Reported measurements

## Cu4GeCo4Sn12S32 (cubic)
Lab-measured results
unit cell: a = 10.11 Å

## Mn (γ, face-centred tetragonal cell, electrolytic, 298 K)
Lab-measured results
unit cell: c = 3.56 Å

## LaNi4.5Al0.5 (P6/mmm, CaCu5 type)
Lab-measured results
unit cell: c = 4.03 Å

## Ne (Fm-3m, fcc, isotope Ne-20)
Lab-measured results
unit cell: a = 4.47 Å

## RhAs2 (CoSb2 type)
Lab-measured results
unit cell: c = 6.15 Å

## YBa2Cu3O7 (orthorhombic 123)
Lab-measured results
unit cell: c = 11.66 Å

## Fe2N (orthorhombic, Co2N type)
Lab-measured results
unit cell: a = 2.76 Å

## HgI2 (yellow, HgBr2 type, orthorhombic)
Lab-measured results
unit cell: b = 7.43 Å

## CeCo2.7Ga2.3 (HoNi2.6Ga2.4 type)
Lab-measured results
unit cell: a = 8.73 Å, c = 4.16 Å

## CsHgBr3 (perovskite, cubic perovskite cell)
Lab-measured results
unit cell: a = 5.78 Å

## ZrO2 (deformed CaF2 type (C1), distorted fluorite cell)
Lab-measured results
unit cell: a = 5.08 Å

## Cr0.95Mo0.05 (film, 30 nm film on MgO(100))
Lab-measured results
unit cell: a = 2.9 Å

## YB2 (P6/mmm, C32)
Lab-measured results
unit cell: c = 3.83 Å

## MgSiO3 (enstatite)
Lab-measured results
unit cell: a = 18.22 Å, b = 8.83 Å, c = 5.19 Å

## KInSnS4 (polycrystal, hexagonal, indexed in larger hexagonal cell, c about 2509 pm)
Lab-measured results
unit cell: a = 3.72 Å, c = 25.09 Å

## ((NH4)0.686K0.314)2SO4 (293 K)
Lab-measured results
unit cell: a = 7.74 Å, b = 10.37 Å, c = 5.91 Å

## Tl2Ba2CaCu2O8 (Tl-2212, tetragonal)
Lab-measured results
unit cell: a = 3.85 Å

## CrOCl (78 K)
Lab-measured results
unit cell: a = 3.85 Å, b = 7.71 Å, c = 3.16 Å

## ZnIn2Te4 (I-4)
Lab-measured results
unit cell: a = 6.12 Å

## Pd3Bi2S2 (I213, vymazalováite, cubic)
Lab-measured results
unit cell: a = 8.31 Å

## Mo2B5 (R-3m, hexagonal axes)
Lab-measured results
unit cell: a = 3 Å, c = 20.9 Å

## SrFe4As12 (Im-3, filled skutterudite)
Lab-measured results
unit cell: a = 8.35 Å

## La1.85Sr0.15CuO4 (I4/mmm, K2NiF4 type)
Lab-measured results
unit cell: a = 3.79 Å, c = 13.29 Å

## Ce2O3 (P-3m1)
Lab-measured results
unit cell: a = 3.89 Å, c = 6.07 Å

## Cu2EuGeSe4 (orthorhombic)
Lab-measured results
unit cell: a = 10.78 Å, b = 10.66 Å, c = 6.54 Å

## WCl4S9 (P-421c, WCl4S·S8 adduct, tetragonal)
Lab-measured results
unit cell: a = 16.61 Å, c = 10.55 Å

## Ba2HgS3 (orthorhombic)
Lab-measured results
unit cell: a = 8.93 Å, b = 4.36 Å, c = 17.26 Å

## BaLaGa3O7 (P-421m, tetragonal)
Lab-measured results
unit cell: a = 8.14 Å, b = 8.14 Å, c = 5.38 Å

## Cs2SnBr6 (Fm-3m, K2PtCl6 type (J1_1))
Lab-measured results
unit cell: a = 10.79 Å

## AlB12 (α-AlB12, tetragonal)
Lab-measured results
unit cell: a = 10.16 Å, c = 14.26 Å

## Na0.12Nd0.81Al21.81O34 (β-Al2O3)
Lab-measured results
unit cell: a = 5.58 Å, c = 22.53 Å

## Ca(Y0.5Nb0.5)O3 (monoclinic)
Lab-measured results
unit cell: a = 4.03 Å, b = 4.02 Å, c = 4.03 Å